Laboratory data

formula & method & formation enthalpy [kJ/mol] \\
\hline
PuCl3(H2O)6 (298 K) & experiment & -2773.4 \\
BeCl2 (α, orthorhombic) & experiment & -491 \\